{"formula": "Sc (P63/mmc, hcp, 298 K)", "source": "experimental", "resistivity [μΩ cm]": 51}
{"formula": "Ag0.789Mn0.211 (293 K)", "source": "experimental", "resistivity [μΩ cm]": 33}
{"formula": "As (along c, 300 K)", "source": "experimental", "resistivity [μΩ cm]": 39}
{"formula": "Pt0.899Ir0.101", "source": "experimental", "resistivity [μΩ cm]": 24}
{"formula": "W (electrical conductivity, 273 K)", "source": "experimental", "resistivity [μΩ cm]": 5}
{"formula": "Nb0.85Zr0.15 (polycrystal, alloy wire, 200 K)", "source": "experimental", "resistivity [μΩ cm]": 25}
{"formula": "Pu (273 K)", "source": "experimental", "resistivity [μΩ cm]": 144}
{"formula": "Bi2.2Sr1.8Ca1.05Cu2.1199Li0.0301O8 (in the basal plane, 125 K)", "source": "experimental", "resistivity [μΩ cm]": 250}
{"formula": "Zr (303 K)", "source": "experimental", "resistivity [μΩ cm]": 49}
{"formula": "Au (given as electrical conductivity)", "source": "experimental", "resistivity [μΩ cm]": 2.2}
{"formula": "Pt0.826Rh0.174 (10 wt% Rh alloy, 773 K)", "source": "experimental", "resistivity [μΩ cm]": 34}
{"formula": "Zn (along c)", "source": "experimental", "resistivity [μΩ cm]": 6.1}
{"formula": "CoSi2 (film, depends strongly on preparation)", "source": "experimental", "resistivity [μΩ cm]": 10}
{"formula": "Ir (973.2 K)", "source": "experimental", "resistivity [μΩ cm]": 22}
{"formula": "Na0.283Pb0.717 (β, 573 K)", "source": "experimental", "resistivity [μΩ cm]": 108}
{"formula": "Ti (electrical conductivity, 300 K)", "source": "experimental", "resistivity [μΩ cm]": 50}
{"formula": "Cd (hcp)", "source": "experimental", "resistivity [μΩ cm]": 7.6}
{"formula": "LaB4 (approximate, read from a figure, in the basal plane, 300 K)", "source": "experimental", "resistivity [μΩ cm]": 18}
{"formula": "LuMo6S8 (298 K)", "source": "experimental", "resistivity [μΩ cm]": 50}
{"formula": "Cu0.228Pd0.772 (15 wt% Cu, 400 K)", "source": "experimental", "resistivity [μΩ cm]": 39}
{"formula": "Ni79.5Mo2.5Fe18 (Mo-Permalloy, nominal composition from wt%)", "source": "experimental", "resistivity [μΩ cm]": 55}
{"formula": "Ba (Im-3m, bcc, 295 K)", "source": "experimental", "resistivity [μΩ cm]": 39}
{"formula": "Cu (polycrystal, electrodeposited from cyanide bath, no addition agents)", "source": "experimental", "resistivity [μΩ cm]": 1.8}
{"formula": "Fe (alpha)", "source": "experimental", "resistivity [μΩ cm]": 9.7}